The gap of MgYb2S4 is approximately 2.5 eV. Another example is MgWO4, with a gap of approximately 4.06 eV. MgTe possesses a gap of 3.5 eV. Take the gap of Mg2Ge to be 0.54 eV.